Laboratory data

## BaS (cubic, theoretical density)
Experimental results
density: 4.33 g/cm³

## Ba(NO2)2(H2O)
Experimental results
density: 3.179 g/cm³

## Ca3Fe2Si3O12 (Ia-3d, andradite garnet, from unit cell)
Experimental results
density: 3.85 g/cm³

## PdCl2 (291 K)
Experimental results
density: 4.08 g/cm³

## (NH4)4UF8 (C2/c, directly measured density)
Experimental results
density: 2.96 g/cm³

## SnTe (1041 K)
Experimental results
density: 6.145 g/cm³

## VOCl2 (293 K)
Experimental results
density: 2.88 g/cm³

## HgBr2 (orthorhombic)
Experimental results
density: 5.92 g/cm³